- Sb (gray): density (lab-measured) 6.7 g/cm³
- TiC (Fm-3m, NaCl type, 296 K): density (lab-measured) 4.9 g/cm³
- Rb2NaRhF6 (Fm-3m, powder, elpasolite): density (lab-measured) 4.4 g/cm³
- Bi2PbTe2S2 (P-3m1, aleksite, calculated from X-ray cell): density (lab-measured) 7.6 g/cm³